Values from experiment

## Cu (polycrystal, commercially pure, deoxidised)
Experimental results
Young's modulus: 128 GPa

## C (Fd-3m, diamond, natural diamond)
Experimental results
Young's modulus: 1040 GPa

## SiO2 (amorphous, fused silica)
Experimental results
Young's modulus: 71.6 GPa

## SiC (ceramic, α, slip cast sintered, secant modulus, not corrected for porosity, 298 K)
Experimental results
Young's modulus: 401 GPa

## NaCl (polycrystal, cubic, polycrystal average from single-crystal data, 293 K)
Experimental results
Young's modulus: 38 GPa

## Yb
Experimental results
Young's modulus: 24 GPa

## NaCl (along [100])
Experimental results
Young's modulus: 43.53 GPa

## CdGeAs2
Experimental results
Young's modulus: 74 GPa

## Co (P63/mmc, ε, hcp)
Experimental results
Young's modulus: 204 GPa

## CrN (nanocrystalline)
Experimental results
Young's modulus: 340 GPa

## Si3N4 (whisker)
Experimental results
Young's modulus: 370 GPa

## Th
Experimental results
Young's modulus: 72.77 GPa

## Cu0.7Zn0.3
Experimental results
Young's modulus: 110 GPa

## C (diamond, approximate value)
Experimental results
Young's modulus: 1200 GPa

## Si (amorphous, film, hydrogenated (a-Si:H), PECVD)
Experimental results
Young's modulus: 140 GPa

## MgO (isotropic value computed from single-crystal data, linear fit value at 0 C, 273 K)
Experimental results
Young's modulus: 306 GPa

## Be (grade I-70A)
Experimental results
Young's modulus: 300 GPa

## BN (ceramic, along a, 973 K)
Experimental results
Young's modulus: 10.6 GPa

## W (polycrystal, bcc, drawn fibre, 13 um diameter, tensile)
Experimental results
Young's modulus: 407 GPa

## Sm2O3 (ceramic, 99% dense, 99.9% pure)
Experimental results
Young's modulus: 177 GPa

## Ti (polycrystal, commercially pure)
Experimental results
Young's modulus: 112.3 GPa

## Mo
Experimental results
Young's modulus: 338 GPa

## Mg3Sb2 (approximate value)
Experimental results
Young's modulus: 41 GPa

## C (diamond, along [110], 298 K)
Experimental results
Young's modulus: 1160 GPa

## Al (220 K)
Experimental results
Young's modulus: 73.1 GPa

## SiC (ceramic, commercial armor ceramic, density 3.20 g/cm3)
Experimental results
Young's modulus: 450 GPa

## Co0.4930Al0.5030 (Pm-3m, polycrystal, B2, 1303 K)
Experimental results
Young's modulus: 213 GPa

## Ni (polycrystal)
Experimental results
Young's modulus: 220.3 GPa

## Ti0.9315In0.0685 (P63/mmc, polycrystal, alpha, 15 wt% In)
Experimental results
Young's modulus: 141.1 GPa

## Ni (80 K)
Experimental results
Young's modulus: 238.5 GPa

## Si3N4 (ceramic, 1533 K)
Experimental results
Young's modulus: 300 GPa

## Cu (polycrystal, commercial and highly worked copper)
Experimental results
Young's modulus: 120 GPa